How wide is the band gap in Li2HgGeSe4? It's 2.27 eV.

What is the band gap of LiB3O5? It is 7.78 eV.

Cs2LiYBr6 is an insulator whose band gap is 5.7 eV.

Li2Pt3B is metallic, so its band gap is 0 eV.